Band gap
- GeIrLa: 0 eV
- Ir2Th: 0 eV
- Ir3Th7: 0 eV
- IrCr3: 0 eV